compound, source, diffusion prefactor D0 [cm²/s]
"Ti (Im-3m, β, above about 1200 C, for Ti)", experimental, 1
"Sn (for In, along [001], 450 to 500 K)", experimental, 12
"W (bcc, low-temperature term of two-exponential fit, for W)", experimental, 0.0464
"Mo (for Na, 1073 to 1373 K)", experimental, 2.95e-09
"KAlSi3O8 (sanidine, 4He, natural sample, for He)", experimental, 0.000457
"Fe (α, chemical diffusion, 4.5-7.1 at% Si, for Si, 1368 to 1623 K)", experimental, 0.44
"Pb (chemical diffusion, 0-0.12 at.% Ag, for Ag, 493 to 558 K)", experimental, 0.074
"PbSe (doped with 0.5 mol% Ag2Se, for Pb, 773 to 1073 K)", experimental, 4.5e-07
"Zr (Im-3m, polycrystal, β, for Cr, 1173 to 1473 K)", experimental, 0.00417
"Sn (body-centred tetragonal, for Ag, in the basal plane, 403 to 503 K)", experimental, 0.18
"NiO (in air, for Ni, 1273 to 1673 K)", experimental, 0.00044
"SiO2 (quartz, for Na, along c)", experimental, 0.068